- Be12Mn (298 K): density (experimental) 2.4 g/cm³
- Fe2O3 (hematite): density (experimental) 5.26 g/cm³